Values from experiment

When Zn0.96Fe0.04O (direct, UV-vis absorption) is measured, the optical gap is 3.4 eV. When Zn0.57Co0.43O (film, 196 nm thick film, Tauc plot) is measured, the optical gap is 3.5 eV. When Se (amorphous, Tauc law, square of photon energy minus gap, Tauc plot) is measured, the optical gap is 1.9 eV. Researchers measured C0.82H0.18 (amorphous, film, a-C:H, 86% sp3, Tauc extrapolation) and found that its optical gap is 1.6 eV. When GaAs (amorphous, film, flash evaporated, annealed and stabilised, reflectance and transmission, 298 K) is measured, the optical gap is 1.1 eV. When CdSe (film, hexagonal, direct-gap extrapolation of alpha^2; Cd-rich film, UV/Vis absorption) is measured, the optical gap is 1.7 eV. When TiO2 (I41/amd, powder, anatase, unmodified photocatalyst powder) is measured, the optical gap is 3.2 eV. Researchers measured PbSe (n-type, 1% Sb doped, FTIR absorption, 300 K) and found that its optical gap is 0.2 eV. When Sb2O3 (amorphous) is measured, the optical gap is 3.3 eV. Researchers measured TiO2 (film, anatase, indirect, thin film on FTO, optical absorption) and found that its optical gap is 3.5 eV. Researchers measured SnO2 (undoped) and found that its optical gap is 3.7 eV. When AgInO2 (film, delafossite, Sn-doped, n-type, approximate) is measured, the optical gap is 4.1 eV. When ZnO (P63mc, film, wurtzite, annealed nanorod film on Pt-coated glass, 1 M NH4OH bath, UV-Vis reflectance Tauc plot) is measured, the optical gap is 3.2 eV. When Se (trigonal, 298 K) is measured, the optical gap is 1.9 eV. When CdGeP2 (I-42d, chalcopyrite, optical measurement) is measured, the optical gap is 1.8 eV.